compound	Young's modulus (experimental) [GPa]
ZnSe (polycrystal, CVD)	70.3
BN (ceramic, hexagonal)	84